{"formula": "Al0.53In0.47P (film, indirect, Xc-Γv, PL peak energy, disordered alloy, photoluminescence, 12 K)", "source": "lab-measured", "band gap [eV]": 2.35}
{"formula": "Ti2O3 (semiconducting phase below 390 K)", "source": "lab-measured", "band gap [eV]": 0.2}
{"formula": "CdS (direct, bulk)", "source": "lab-measured", "band gap [eV]": 2.42}
{"formula": "AlN (P63mc, wurtzite, 300 K)", "source": "lab-measured", "band gap [eV]": 6.13}
{"formula": "Ru2Si3", "source": "lab-measured", "band gap [eV]": 0.8}
{"formula": "Ga0.54In0.46Sb (ESR and optical, 300 K)", "source": "lab-measured", "band gap [eV]": 0.37}
{"formula": "ZnGa2Te4 (structure uncertain, 298 K)", "source": "lab-measured", "band gap [eV]": 1.35}
{"formula": "Ag2BaSnS4 (orthorhombic)", "source": "lab-measured", "band gap [eV]": 1.88}
{"formula": "ZnO (approximate value)", "source": "lab-measured", "band gap [eV]": 3.5}
{"formula": "InP (F-43m, zincblende, direct, 300 K)", "source": "lab-measured", "band gap [eV]": 1.35}
{"formula": "In0.09Ga0.91N (film, n-type, Si-doped, photoluminescence peak, 298 K)", "source": "lab-measured", "band gap [eV]": 3.0}
{"formula": "GaP (F-43m, sphalerite, 298 K)", "source": "lab-measured", "band gap [eV]": 2.24}